## Ge (acceptor, photoionisation energy, for Ga)
Measured results
defect level above the valence band: 11 meV

## CdTe (acceptor, Cd site, for Na)
Measured results
defect level above the valence band: 58.7 meV

## SiC (cubic, acceptor, C site, for B)
Measured results
defect level above the valence band: 735 meV

## GaAs (acceptor, 1S ground state, for C)
Measured results
defect level above the valence band: 26 meV

## Si (deep level, hole trap, for Ba)
Measured results
defect level above the valence band: 430 meV

## InSb (acceptor, for Cd, 4.5 K)
Measured results
defect level above the valence band: 9.86 meV

## Si (acceptor, for B)
Measured results
defect level above the valence band: 44.4 meV

## ZnSe (acceptor, ion-implanted, for N)
Measured results
defect level above the valence band: 103 meV

## GaN (film, acceptor, optical depth, low temperature, weak Mg doping, for Mg)
Measured results
defect level above the valence band: 265 meV

## Hg0.64Cd0.36Te (3.2e+16 carriers per cm³, acceptor, for Sb)
Measured results
defect level above the valence band: 6 meV

## SiC (P63mc, 4H, acceptor, for Ga)
Measured results
defect level above the valence band: 267 meV

## InSb (acceptor, from absorption edge with gap taken as 235.7 meV, for Zn or Cd, 10 K)
Measured results
defect level above the valence band: 7.9 meV

## Ge (acceptor, ionization energy, for Be)
Measured results
defect level above the valence band: 24.81 meV

## GaAs (deep level, one of three listed, for Cu)
Measured results
defect level above the valence band: 140 meV

## Al0.1Ga0.9As (film, hole trap, apparent thermal activation energy, LPE layer, for Fe)
Measured results
defect level above the valence band: 560 meV

## ZnSe (film, acceptor, corrected to unstrained, extrapolated to 0 K, for N)
Measured results
defect level above the valence band: 111.3 meV

## GaAs (double acceptor, -/2- level, Ga on As site, for Ga antisite)
Measured results
defect level above the valence band: 203 meV

## GaAs (acceptor, for C, 20 K)
Measured results
defect level above the valence band: 26.9 meV

## AlN (film, wurtzite, acceptor, approximate, for Mg)
Measured results
defect level above the valence band: 510 meV

## CuInSe2 (acceptor, for Cu vacancy)
Measured results
defect level above the valence band: 40 meV

## Si (acceptor ionization energy, B and P compensated Si co-doped with Ga, for Ga)
Measured results
defect level above the valence band: 74 meV

## SiC (R3m, 15R, acceptor, c-site, for Al, 4 K)
Measured results
defect level above the valence band: 230 meV

## GaAs (deep level, one of three listed, for Cu)
Measured results
defect level above the valence band: 440 meV

## Ge (upper of two levels, for Cr)
Measured results
defect level above the valence band: 120 meV

## GaN (shallow acceptor, Mg on Ga site, approximate, for Mg)
Measured results
defect level above the valence band: 200 meV

## GaN (film, 8e+16 carriers per cm³, acceptor, Si codoped, NA 1.0e20, ND 6e19 cm-3, for Mg)
Measured results
defect level above the valence band: 110 meV

## Al0.28Ga0.72As (film, 2.5e+16 carriers per cm³, acceptor, approximate, for Be, 5 K)
Measured results
defect level above the valence band: 35 meV

## GaN (acceptor, net acceptor density 3E18 cm-3 at 10 kHz, for Mg)
Measured results
defect level above the valence band: 136 meV

## CuIn0.5Ga0.5Se2 (acceptor, for Cu vacancy)
Measured results
defect level above the valence band: 50 meV

## Si (for Ga)
Measured results
defect level above the valence band: 71 meV

## GaAs (acceptor, for Sn, 1.8 K)
Measured results
defect level above the valence band: 167.2 meV

## ZnO (film, acceptor, approximate value, for As)
Measured results
defect level above the valence band: 100 meV